Values from experiment

## BaTiO3 (perovskite, ferroelectric, along c)
Measured results
refractive index: 2.4

## NaAl(CO3)(OH)2 (at 589 nm, dawsonite, greatest principal value)
Measured results
refractive index: 1.6